Experimental results

formula	density (experimental) [g/cm³]
Al(OH)3 (gibbsite)	2.38
GaTlSnS4 (β, cubic, from X-ray cell)	4.732
CdCO3 (otavite)	5
SiO2 (high quartz (β), high-temperature phase)	2.53
B4C (theoretical (fully dense))	2.52
SnNb3S6 (hexagonal, Sn-intercalated NbS2, calculated from X-ray cell)	4.707
Ca5.5Li3.6K1.2Na0.2Li8Be24P24O96(H2O)38 (I23, pahasapaite)	2.28
Pt0.7976Ir0.2024	21.63
InCl (cubic)	4.19
Ca	1.547
Pb9Sb8S21 (C2/c, calculated from cell)	6.12
LiCoO2 (R-3m, α-NaFeO2 type, theoretical (fully dense) value)	5.2